{"formula": "Pd73Sn14Te13 (tetragonal, high-temperature modification)", "source": "measured", "unit cell": "a = 7.646 Å, c = 13.957 Å"}
{"formula": "Sc4Ni4Ge6.2 (Zr4Co4Ge7 type)", "source": "measured", "unit cell": "a = 13.276 Å, c = 5.225 Å"}